CuInGeSe4 is known to have a band gap of 1.26 eV.

Ba3GeS5 has a 3.0 eV band gap.